Laboratory data

composition	core-level binding energy (experimental) [eV]
Ir (O3, for Ir)	51
CeO2 (O 1s, for O)	529.4
Nd2O3 (1s, referenced to C 1s at 285.0 eV, for O)	529.4
AgI (3d5/2, for I)	619.4
Cs (3p3/2, for Cs)	1003
MgO (2p, for Mg)	51.2
NbO (3d5/2, for Nb)	203.7
Nd2O3 (4s, for Nd)	319
MnSe (Mn 2p, for Mn)	641.8
Zr (3p3/2, for Zr)	329.9
Fe3(PO4)2(H2O)8 (powder, vivianite, 1s, P-O component, partly oxidised sample, C 1s at 284.6 eV, for O)	531.5
Tm2O3 (5s, for Tm)	53
Y2O3 (O 1s, for O, 298 K)	529.9
CsF (5s1/2, for Cs)	25.4
Os (4f7/2, for Os)	50.69
Rh (3d5/2, lower-binding-energy of two surface/bulk components, for Rh)	306.42
Au (4f7/2, monochromatic Al K-alpha, calibration reference value, for Au)	83.96
KCl (2s, for Cl)	270.3
Dy2O3 (O 1s, average of database entries, for O)	530.6
CaCO3 (powder, 1s, for O)	532.5
YBa2Cu3O7 (film, orthorhombic, O 1s, bulk chain oxygen, curve-fitted component, for O, 300 K)	527.4
AgCl (powder, 2p1/2, for Cl)	199.8
K0.05MoO2 (2s, nominal composition, slightly oxygen deficient, for K)	376
Dy2O3 (1s, referenced to C 1s at 285.0 eV, for O)	529.4
SnO2 (Sn 4d, referenced to Au 4f5/2 at 87.0 eV, for Sn)	26
Tm (5p1/2, for Tm)	31.8
ZnI2 (2p3/2, for Zn)	1022.9
Se (3p3/2, for Se)	162
Y2Mo3O12 (3d5/2, 5 mol% Ce3+ doped, for Y)	156
BiVO4 (powder, monoclinic scheelite, 1s, lattice oxygen component, for O)	529.76
MoS2 (P63/mmc, film, 2H, Mo 3d5/2, Mo4+, for Mo)	229.85
LiPF6 (F 1s, weak component, salt residue on cycled TiSnSb electrode, C 1s at 285.0 eV, for F)	687.5